formula & method & hole mobility [cm²/(V s)] \\
\hline
SiC (intrinsic, 300 K) & experiment & 50 \\
BP (purest material, drift, 300 K) & experiment & 500 \\
SnS0.7Se0.3 (1e+18 carriers per cm³, p-type, 300 K) & experiment & 65 \\
Si (Fd-3m, diamond, lattice mobility, 300 K) & experiment & 450 \\
InSb (F-43m, 1e+17 carriers per cm³, zincblende, approximate, doping about 1e17 cm-3, 77 K) & experiment & 3000 \\
CdP4 & experiment & 600 \\
P (polycrystal, black, Hall, 300 K) & experiment & 400 \\
GaSb (film, undoped p-type, mid 1e16 cm-3, hydrogen plasma-assisted epitaxy on GaAs, Hall) & experiment & 750 \\
InSb (F-43m, zincblende, 78 K) & experiment & 5000 \\
PbSe (Fm-3m, halite, 298 K) & experiment & 900 \\
InP (undoped, low field) & experiment & 150 \\
GaSb (F-43m, 1.7e+17 carriers per cm³, zincblende, p-type, undoped, vertical Bridgman) & experiment & 610 \\
CdTe (approximate, 300 K) & experiment & 45 \\
GaAs (near-intrinsic impurity level, 400 K) & experiment & 150 \\
C (Fd-3m, film, diamond, homoepitaxial CVD, boron-doped p-type, highest value) & experiment & 1590 \\
BiCuSeO (undoped, approximate value, 298 K) & experiment & 22 \\